Laboratory data

- Pt (at 600 nm): reflectance (measured) 66 %
- MnWO4 (P2/c, at 650 nm, hübnerite, higher of two polarisations): reflectance (measured) 15.95 %
- NiS (at 589 nm, millerite): reflectance (measured) 54 %
- Ag (at 700 nm): reflectance (measured) 95.3 %
- Os (polycrystal, at 2480 nm): reflectance (measured) 91.3 %
- Pb4FeSb6S14 (at 472 nm, jamesonite, along c): reflectance (measured) 39.7 %
- Pb5Sb4S11 (at 550 nm, boulangerite, monoclinic, polarised perpendicular to c (Rg), in the basal plane): reflectance (measured) 41.5 %
- Pb10Ag3Sb11S28 (Pnma, at 640 nm, owyheeite, R2, higher of two polarisations): reflectance (measured) 41.9 %
- Ag (at 590 nm, mean reflectance): reflectance (measured) 94 %
- Ag2Se (at 546 nm, naumannite, orthorhombic): reflectance (measured) 34 %
- Ti (at 10000 nm, polished surface): reflectance (measured) 89 %
- ZnS (P63mc, at 640 nm, wurtzite): reflectance (measured) 16.1 %
- Cu (at 600 nm, bulk sample, 298 K): reflectance (measured) 95.6 %
- Ni11As8 (maucherite, white light (3050 K source), relative to pyrite 54.5%, 298 K): reflectance (measured) 51.2 %
- SiC (at 60 nm, normal incidence, extreme UV): reflectance (measured) 40 %
- PbBi2S4 (Pnma, at 700 nm, galenobismutite, R1, polished section): reflectance (measured) 44.7 %